{"formula": "Sn1.2Mo6S8 (R-3, Chevrel phase)", "source": "experimental", "superconducting temperature [K]": 14.2}